Laboratory data

| composition | microindentation hardness [kgf/mm²], measured |
|---|---|
| CrSi2 (C40, 50 g load) | 1100 |
| Pu2C3 (50-100 g load) | 700 |